## Al2O3 (ceramic, 99.5% purity)
Experimental results
breakdown field: 0.15 MV/cm

## MoS2 (multilayer)
Experimental results
breakdown field: 0.115 MV/cm